Reported measurements

According to lab measurements, Ba8Ta6Ni0.25Mg0.75O24 (ceramic, at microwave frequency) has a static permittivity of 24.
In the laboratory, CdTe shows a static permittivity of 9.7.
In the laboratory, H2O (ice, low-frequency limit, from Curie-Weiss fit, in the basal plane, 233 K) shows a static permittivity of 104.4.
According to lab measurements, Ca2Nb2O7 (ceramic, microwave frequency, corrected for porosity, mixed polytypes) has a static permittivity of 33.6.
In the laboratory, KBr (Fm-3m, B1, 10^2 to 10^10 Hz) shows a static permittivity of 4.9.
According to lab measurements, CaTiO3 (ceramic, at 2450 MHz, 298 K) has a static permittivity of 180.
In the laboratory, K0.474Na0.455Li0.052Nb0.948Sb0.052O3 (ceramic) shows a static permittivity of 1380.
In the laboratory, CdS (clamped, in the basal plane) shows a static permittivity of 8.7.
In the laboratory, Ba3.75Nd9.5Ti18O54 (ceramic, at microwave frequency) shows a static permittivity of 86.
According to lab measurements, Ca5Ta2Ti0.7Zr0.3O12 (ceramic, complex perovskite, at microwave frequency (about 4 GHz)) has a static permittivity of 36.
In the laboratory, CaSO4 (anhydrite, axes in Bbmm setting, along b) shows a static permittivity of 4.94.
According to lab measurements, Ba1.9Sm4.0667Ti9O26 (ceramic, microwave frequency) has a static permittivity of 77.8.
According to lab measurements, Pb(Mg0.33333Nb0.66667)O3 (film, epitaxial film on SrRuO3/SrTiO3, at 10 kHz, along [001], 298 K) has a static permittivity of 1100.
In the laboratory, MgF2 (film) shows a static permittivity of 5.5.
In the laboratory, Ba0.94Pb0.06TiO3 (ceramic) shows a static permittivity of 800.
In the laboratory, BaTiO3 (at 100 kHz, in the basal plane, 298 K) shows a static permittivity of 2000.
According to lab measurements, CaWO4 (ceramic, microwave frequency) has a static permittivity of 8.7.
In the laboratory, ZnO (P63mc, wurtzite) shows a static permittivity of 8.15.
In the laboratory, ZrSiO4 (I41/amd, zircon, in the basal plane) shows a static permittivity of 12.6.
According to lab measurements, LiTaO3 (along a, 298 K) has a static permittivity of 51.
According to lab measurements, LiNbO3 (unclamped, along c) has a static permittivity of 29.1.
According to lab measurements, CaF2 (hundreds of MHz to tens of GHz) has a static permittivity of 6.5.
In the laboratory, Pb0.988(Ti0.48Zr0.52)0.976Nb0.024O3 (ceramic, poled, clamped (constant strain), in the basal plane) shows a static permittivity of 916.
According to lab measurements, KAlSi3O8 (adularia, at 0.25 to 1 m wavelength, along principal axis II in the ac plane, perpendicular to axis I) has a static permittivity of 4.54.
In the laboratory, CdS shows a static permittivity of 9.
According to lab measurements, K0.5Na0.5NbO3 (at 100 kHz, along [001], 298 K) has a static permittivity of 240.
According to lab measurements, SiO2 (amorphous, fused silica, approximate) has a static permittivity of 3.8.
According to lab measurements, Mn(NH4)2(SO4)2(H2O)6 (along a) has a static permittivity of 6.83.
According to lab measurements, AlNb3O9 (ceramic, approximate, small-signal, 298 K) has a static permittivity of 170.
According to lab measurements, Al2SiO4F2 (topaz, at 75 cm wavelength, along b) has a static permittivity of 6.7.
According to lab measurements, AlN (ceramic, at 1 MHz, typical substrate value) has a static permittivity of 8.8.
According to lab measurements, BaSO4 (barite, at about 100 Hz, along c) has a static permittivity of 7.